Measurements on Sr yield a Debye temperature of 140 K.

Measurements on Al56.1Li33.7Cu10.2 (icosahedral quasicrystal (Bergman-type), calorimetric) yield a Debye temperature of 346 K.

By experiment, one obtains for NbC0.83 (Fm-3m, B1, disordered, calorimetric) a Debye temperature of 399 K.

By experiment, one obtains for InSb (cubic, 300 K) a Debye temperature of 161 K.

By experiment, one obtains for Ba8Ga16Ge30 (n-type) a Debye temperature of 288 K.

Measurements on TiB2 yield a Debye temperature of 1010 K.

Measurements on Al55Li35.8Cu9.2 (Frank-Kasper-type icosahedral quasicrystal, calorimetric) yield a Debye temperature of 341 K.

Measurements on ZnO (hexagonal, effective value from Zn-site recoil-free fraction, along c) yield a Debye temperature of 315 K.

Measurements on Fe (mostly from very low temperature heat capacity, calorimetric) yield a Debye temperature of 470 K.

By experiment, one obtains for Pt (extrapolated to infinite temperature) a Debye temperature of 233 K.

By experiment, one obtains for Sn (α (gray), 0 K) a Debye temperature of 236 K.

By experiment, one obtains for Be (approximate, Bloch-Grüneisen characteristic temperature, resistivity) a Debye temperature of 1200 K.

By experiment, one obtains for Al68.7Pd21.7Mn9.6 (icosahedral quasicrystal, elastic) a Debye temperature of 480 K.

By experiment, one obtains for C (Fd-3m, diamond, from specific heat near T = half the Debye temperature, calorimetric) a Debye temperature of 2050 K.

Measurements on K (low-temperature limit, calorimetric) yield a Debye temperature of 91 K.

Measurements on NaCl (measured at about half the Debye temperature) yield a Debye temperature of 321 K.